Reported measurements

Task: give the experimental result for Mn2V2O7 (film).
Answer: band gap 1.6 eV

Q: What band gap has been measured for AlAs (F-43m, zincblende, indirect, 298 K)?
A: 2.17 eV.

Q: What band gap has been measured for AlSb (77 K)?
A: 1.69 eV.

Q: What band gap has been measured for GaP (indirect, 0 K)?
A: 2.34 eV.

Q: What band gap has been measured for Ga0.5In0.5P?
A: 1.81 eV.

Task: give the experimental result for ZnS (bulk).
Answer: band gap 3.75 eV

Task: give the experimental result for GaN (film, hexagonal, homoepitaxial layer, reflectance, 10 K).
Answer: band gap 3.5 eV

Q: What band gap has been measured for CdS (P63mc, wurtzite, low-temperature data where available)?
A: 2.5 eV.

Task: give the experimental result for Ga0.99In0.01As (direct; n-type, n = 1-4e17 cm-3, optical absorption, 77 K).
Answer: band gap 1.49 eV

Q: What band gap has been measured for Sr2MnGe2OS6 (tetragonal)?
A: 3.2 eV.

Q: What band gap has been measured for TiO2 (direct, 0 K)?
A: 3.03 eV.

Q: What band gap has been measured for GaN?
A: 3.42 eV.

Q: What band gap has been measured for K3Ta3B2O12 (tungsten bronze)?
A: 4.0 eV.

Task: give the experimental result for Cu2BaSnS4 (approximate experimental value).
Answer: band gap 2.0 eV

Task: give the experimental result for Se.
Answer: band gap 1.84 eV

Q: What band gap has been measured for ZnO (film, PLD film on (0001) sapphire)?
A: 3.28 eV.